formula & method & volume thermal expansion coefficient [10⁻⁶/K] \\
\hline
Mg3Al2Si3O12 (pyrope garnet, 283 to 1031 K) & experiment & 20 \\
Au (300 K) & experiment & 42 \\
NaCl (Fm-3m, rock salt) & experiment & 121 \\
Yb2W2.5Mo0.5O12 (orthorhombic, 473 to 1073 K) & experiment & -18 \\
LiCl (fcc, 300 K) & experiment & 132 \\
PbS (galena, 293 to 673 K) & experiment & 63 \\
Mo (bcc) & experiment & 15 \\
Cu (585 K) & experiment & 56 \\
KBr (fcc, 300 K) & experiment & 111 \\
SiO2 (α-quartz, 293 to 673 K) & experiment & 50 \\
MgCl2(H2O)6 (85 to 290 K) & experiment & 107 \\
Hg (solid, 183.25 K) & experiment & 120 \\
LiAlSi2O6 (C2/c, spodumene, 297 to 1033 K) & experiment & 22 \\
SiO2 (coesite, 293 K) & experiment & 8 \\
Ni (293 K) & experiment & 39 \\
(Mg0.4Fe0.6)2SiO4 (Fd-3m, spinel, in vacuum, from Grüneisen-theory fit to measured volumes, 1041 K) & experiment & 27 \\
Pd (three times linear coefficient, 293 K) & experiment & 35 \\
K0.883Na0.093Ca0.024Al1.024Si2.976O8 (adularia, 293 K) & experiment & 14 \\
Al2SiO5 (P-1, kyanite, 298 to 1073 K) & experiment & 26 \\
CsPbCl3 (Pm-3m, cubic perovskite, 323 K) & experiment & 90 \\
NaI (fcc, 283 K) & experiment & 135 \\
AlI3 (mean over range, 90 to 195 K) & experiment & 190 \\
Al (293 K) & experiment & 70 \\